Measured properties

As measured, Zr0.92Y0.16O2.08 (fluorite, ZrO2-Y2O3 92:8) is found to have a unit cell of a = 5.14 Å.
TiO2 (I41/amd, powder, anatase, Ce-doped, mixed with rutile) was studied experimentally, and its unit cell equals a = 3.78 Å, c = 9.512 Å.
As measured, Ba7.95Ga15.97Sn30.03 (I-43m, type-VIII clathrate, p-type, Ga flux, 300 K) is found to have a unit cell of a = 11.589 Å.
As measured, La0.85Ba0.15Fe0.2Mn0.8O3 (R-3c, powder, rhombohedral perovskite) is found to have a unit cell of a = 5.556 Å, c = 13.474 Å.
As measured, VCl3 (powder, FeCl3 type) is found to have a unit cell of c = 17.34 Å.
As measured, TiTe2 (P-3m1, CdI2 type) is found to have a unit cell of a = 3.8 Å.
As measured, K2B5O8(OH)(H2O)2 is found to have a unit cell of a = 12.566 Å, b = 6.671 Å, c = 11.587 Å.
Pb7S2Br10 (hexagonal) was studied experimentally, and its unit cell equals a = 12.3 Å.
As measured, CaSi (TlI type) is found to have a unit cell of b = 10.73 Å, c = 3.89 Å.
Cu2CdSiS4 (orthorhombic, low-temperature modification) was studied experimentally, and its unit cell equals a = 7.598 Å.
(UO2)(SeO3) was studied experimentally, and its unit cell equals a = 5.408 Å, b = 9.278 Å, c = 4.254 Å.
As measured, MgFe2O4 (Fd-3m, spinel) is found to have a unit cell of a = 8.37 Å.
Ti5Si3 (hexagonal) was studied experimentally, and its unit cell equals a = 7.448 Å, c = 5.114 Å.
As measured, Sr (Im-3m, γ, bcc, above 605 C) is found to have a unit cell of a = 4.84 Å.
Mo5SiB2 (I4/mcm, D81) was studied experimentally, and its unit cell equals a = 6.013 Å, c = 11.03 Å.
PuGa2 (P6/mmm, AlB2 type, along c) was studied experimentally, and its unit cell equals c = 4.12 Å.